Q: What shear modulus has been measured for W (bcc)?
A: 160.6 GPa.

Task: give the experimental result for Sn (polycrystal, rolled).
Answer: shear modulus 20.8 GPa

Task: give the experimental result for MgO (polycrystal).
Answer: shear modulus 129.2 GPa

Task: give the experimental result for SiC (ceramic, reaction bonded, density 3210 kg/m3).
Answer: shear modulus 174 GPa